Task: give the experimental result for AgSi2AlO6(H2O) (at 589 nm).
Answer: refractive index 1.56

Task: give the experimental result for S (at 589 nm, biaxial crystal, greatest principal value).
Answer: refractive index 2.24

Q: What refractive index has been measured for FeWO4 (at 671 nm, ferberite, natural crystal, middle principal value)?
A: 2.4.

Q: What refractive index has been measured for Na4Al2Si6O17(H2O) (at 589 nm, ussingite, middle principal value)?
A: 1.509.

Task: give the experimental result for Al (at 589 nm, 300 K).
Answer: refractive index 1.15

Q: What refractive index has been measured for Cu2(OH)3Cl (atacamite, green light, middle principal value)?
A: 1.861.

Task: give the experimental result for SiC (R3m, at 671 nm, 15R, along c).
Answer: refractive index 2.672

Q: What refractive index has been measured for Na2B4O7(H2O)10 (at 589 nm, borax)?
A: 1.47.

Q: What refractive index has been measured for CuCl (at 10000 nm, 298 K)?
A: 1.88.

Task: give the experimental result for (NH4)3Sc(SO4)3 (at 589 nm, monoclinic, least principal value).
Answer: refractive index 1.534

Task: give the experimental result for Ca2Mg5Si8O22(OH)2 (at 589 nm, tremolite, asbestos fibre).
Answer: refractive index 1.61

Q: What refractive index has been measured for CaB2O(OH)6(H2O)2 (P-1, at 589 nm, pentahydroborite, least principal value)?
A: 1.531.

Q: What refractive index has been measured for Ca5(AsO4)3(OH) (at 589 nm, johnbaumite, natural mineral, along c)?
A: 1.684.

Task: give the experimental result for Mg5(CO3)4(OH)2(H2O)8 (at 589 nm).
Answer: refractive index 1.521

Q: What refractive index has been measured for Na8(Al8Si28O72)(H2O)26 (at 589 nm, barrerite, middle principal value)?
A: 1.485.

Q: What refractive index has been measured for Na2SiO3(H2O)8 (at 589 nm, least principal value)?
A: 1.457.